Experimental results

Task: give the experimental result for Eu (relative to EuF3, for Eu, 4.2 K).
Answer: isomer shift -7.6 mm/s

Task: give the experimental result for Fe0.958C0.042 (martensite, vs alpha-Fe; Fe nearest neighbour to octahedral C, for Fe, 298 K).
Answer: isomer shift -0.03 mm/s

Task: give the experimental result for SrFe6Cr6O19 (4f1 site, relative to Rh, paramagnetic, for Fe, 489 K).
Answer: isomer shift 0.14 mm/s

Q: What isomer shift has been measured for Fe2.82O4 (spinel, relative to iron, tetrahedral A-site Fe3+, for Fe, 298 K)?
A: 0.27 mm/s.

Task: give the experimental result for LaLi0.5Fe0.5O3 (perovskite, relative to Fe foil, Fe5+, for Fe, 300 K).
Answer: isomer shift -0.41 mm/s

Q: What isomer shift has been measured for GdCo3.9Fe0.1B (2c site, relative to alpha-Fe, for Fe, 298 K)?
A: 0.006 mm/s.

Q: What isomer shift has been measured for FeS2 (Pa-3, pyrite, relative to metallic Fe, natural sample, for Fe, 298 K)?
A: 0.31 mm/s.

Task: give the experimental result for Eu (151Eu, against Eu2O3(Gd) source at 4.2 K, for Eu, 4.2 K).
Answer: isomer shift -8.1 mm/s

Q: What isomer shift has been measured for Pd (dilute 57Co(57Fe) impurity in host, relative to sodium nitroprusside, for Fe, 298 K)?
A: 0.44 mm/s.

Q: What isomer shift has been measured for KICl4 (relative to I in ZnTe, 127I, for I, 4.2 K)?
A: -1.4 mm/s.

Q: What isomer shift has been measured for CuI (relative to KI, I-127, for I)?
A: -0.03 mm/s.

Q: What isomer shift has been measured for FeSn2 (relative to alpha-Fe, for Fe, 300 K)?
A: 0.49 mm/s.

Q: What isomer shift has been measured for Ba0.5Dy0.5CoO3 (orthorhombic, high-energy line, 57Co-doped sample as source, against 310 stainless steel, for Fe, 298 K)?
A: 0.38 mm/s.

Task: give the experimental result for EuSm2S4 (151Eu, Eu2+, against Eu2O3, for Eu, 298 K).
Answer: isomer shift -13 mm/s

Q: What isomer shift has been measured for (NH4)2FeCl5(H2O) (against metallic iron, for Fe, 77 K)?
A: 0.55 mm/s.

Q: What isomer shift has been measured for DyCo2Fe2B (6i site, relative to alpha-Fe, for Fe, 85 K)?
A: 0.013 mm/s.

Q: What isomer shift has been measured for ICl (129I resonance, relative to ZnTe source, for I, 80 K)?
A: 1.7 mm/s.

Task: give the experimental result for Ni21Sn2B6 (relative to β-Sn source, source also cooled, for Sn, 80 K).
Answer: isomer shift -1 mm/s

Task: give the experimental result for SbBr3 (relative to SnO2 (or CaSnO3) source, source also at 80 K, for Sb, 80 K).
Answer: isomer shift -14 mm/s

Q: What isomer shift has been measured for Xe (solid, relative to Xe hydroquinone clathrate, for Xe, 4.2 K)?
A: -0.05 mm/s.

Q: What isomer shift has been measured for FeS (P-62c, troilite, relative to room-temperature α-Fe; natural troilite in L5 chondrite, for Fe, 298 K)?
A: 0.7 mm/s.

Q: What isomer shift has been measured for Gd2O3 (monoclinic, third of three Gd sites, relative to 155Eu/154SmPd3 source at 12 K, for Gd, 12 K)?
A: 0.49 mm/s.

Q: What isomer shift has been measured for Mn0.9Fe0.1Te2 (Pa-3, powder, pyrite, vs metallic iron at room temperature, for Fe, 197 K)?
A: 0.85 mm/s.

Q: What isomer shift has been measured for ZnFeF5(H2O)2 (Fe3+ site, relative to metallic iron at RT, for Fe, 293 K)?
A: 0.46 mm/s.